compound	unit cell (measured)
YbB6 (Pm-3m, cubic)	a = 4.16 Å
ZrRh3 (Pm-3m, Cu3Au-type, rhodium-rich limit of homogeneity range)	a = 3.89 Å
La0.95Al0.05FeO3 (powder)	a = 5.56 Å, b = 7.86 Å, c = 5.56 Å
BaBOF3 (barite type)	a = 8.78 Å, b = 5.41 Å, c = 7.16 Å
Ba3ZnNb2O9 (ceramic, perovskite, simple perovskite cell, only a listed)	a = 4.09 Å
Mg5Si8O20(OH)2(H2O)8 (palygorskite, orthorhombic)	a = 12.76 Å, b = 17.84 Å, c = 5.24 Å
CsVScF6 (Fd-3m, RbNiCrF6 type)	a = 10.63 Å
Mo6Co7 (μ)	a = 4.76 Å, c = 25.61 Å
Al8Fe4Zr (I4/mmm)	a = 8.63 Å, c = 5.01 Å
Cu0.5Zn0.5MgTiO4 (Fd-3m, powder, spinel)	a = 8.45 Å
CaPuF6 (P-3c1, LaF3 type)	a = 6.92 Å, c = 7.1 Å
BaSm5Al3Si9N20O (trigonal, 200 K)	a = 9.53 Å, c = 6.13 Å
Ru(NH3)6Cl3	a = 12.7 Å, b = 21.6 Å, c = 14.1 Å
Fe3Al (Im-3m, A2, disordered)	a = 2.91 Å
ZrV2 (Fd-3m, MgCu2 type (C15))	a = 7.45 Å
YbNiSn (TiNiSi type)	a = 6.98 Å, b = 4.43 Å, c = 7.62 Å
ErBaSrCu3O7 (multiphase sample)	a = 3.79 Å, b = 3.85 Å, c = 11.54 Å
Zn4(BO2)6Se (sodalite type)	a = 7.68 Å
S2NAsF6 (monoclinic, 293 K)	a = 9.55 Å, b = 6.6 Å, c = 5.3 Å
HoCr3S6 (orthorhombic)	a = 12.76 Å
LiNbS2	a = 3.34 Å
Li0.67NbS2 (powder, α (2s-derived), alkali content x approximately 2/3)	a = 3.33 Å, c = 12.9 Å
Ti (Im-3m, β, bcc, 1173 K)	a = 3.31 Å
Sr2FeMoO6 (P4/mmm, double perovskite)	a = 5.57 Å, c = 7.91 Å
Fe (γ (fcc), 1189 K)	a = 3.65 Å
RbBF4 (BaSO4 type)	a = 9.07 Å, b = 5.6 Å, c = 7.23 Å
CuAg2(PO3)4	a = 9.52 Å, b = 13.18 Å, c = 7.77 Å
TiCr2 (Fd-3m, α, C15, MgCu2 type, Cr-rich side of homogeneity range)	a = 6.92 Å
Si3N4 (P31c, α)	a = 7.75 Å, c = 5.62 Å
MoB (β, CrB type)	a = 3.16 Å, c = 3.08 Å
YbSO4 (P6222, hexagonal, CePO4 type, first crystal, possibly slightly hydrated)	a = 7.03 Å, c = 6.43 Å
N2 (β, hexagonal)	a = 4.05 Å, c = 6.68 Å